By experiment, one obtains for Si a static permittivity of 11.98.
By experiment, one obtains for ZnSe (F-43m, zincblende) a static permittivity of 8.3.
By experiment, one obtains for PbTiO3 (298 K) a static permittivity of 210.
By experiment, one obtains for CdS (unclamped, along c) a static permittivity of 10.3.
By experiment, one obtains for BaTiO3 (ceramic, poled ceramic, clamped, along poling axis) a static permittivity of 1260.
Measurements on NiWO4 (at 5-500 kHz, along a, 298 K) yield a static permittivity of 17.4.
Measurements on Ba0.7Sr0.3TiO3 (film, sol-gel film, 148 nm thick) yield a static permittivity of 500.
By experiment, one obtains for Si (at THz frequencies, losses neglected) a static permittivity of 11.6.
By experiment, one obtains for Bi2Se3 (free-carrier (Drude) part separated, in the basal plane, 298 K) a static permittivity of 96.
By experiment, one obtains for KH2Al3(SiO4)3 (mica, at 1 MHz, 298 K) a static permittivity of 6.6.
Measurements on TiO2 yield a static permittivity of 110.
Measurements on KNO3 (at 0.2 MHz, 293 K) yield a static permittivity of 4.37.
Measurements on BeO (substrate material) yield a static permittivity of 6.7.
Measurements on Ba2NaNb5O15 (clamped, at 10 kHz, along a, 296 K) yield a static permittivity of 222.
By experiment, one obtains for Y2BaCu0.6Ni0.4O5 (ceramic, microwave frequency) a static permittivity of 9.7.
Measurements on SrTiO3 (undoped, approximate value) yield a static permittivity of 350.
Measurements on CaCO3 (aragonite, at 75 cm wavelength, along b) yield a static permittivity of 7.7.
By experiment, one obtains for Al2O3 (film, sputtered) a static permittivity of 8.4.
Measurements on SiO2 (quartz, at 30 MHz, 290 to 295 K) yield a static permittivity of 4.27.
Measurements on ZnSe (F-43m, zincblende) yield a static permittivity of 9.11.
Measurements on As2S3 (amorphous) yield a static permittivity of 7.4.
Measurements on Nd0.9Sr0.1Co0.45Ti0.55O3 (ceramic, microwave frequency) yield a static permittivity of 29.3.
Measurements on BaTiO3 (tetragonal, low field, 298 K) yield a static permittivity of 1400.
By experiment, one obtains for GaP (cubic -43m, unclamped (constant stress)) a static permittivity of 11.1.